- Cu2HgSnS4 (tetragonal): unit cell (experimental) c = 10.88 Å
- BaCO3 (aragonite type): unit cell (experimental) a = 8.83 Å
- BaTiO3 (P63/mmc, hexagonal): unit cell (experimental) a = 5.74 Å, c = 14.05 Å
- Ba4Zn2Fe36O60 (U-type): unit cell (experimental) a = 5.88 Å, c = 113.2 Å
- PrVO4 (I41/amd, powder, zircon, 300 K): unit cell (experimental) a = 7.36 Å, c = 6.47 Å
- CuCrSnSe4 (cubic): unit cell (experimental) a = 10.7 Å
- Nb3Ir (Pm-3n, A15, 298 K): unit cell (experimental) a = 5.13 Å
- V3Si (Pm-3n, A15): unit cell (experimental) a = 4.73 Å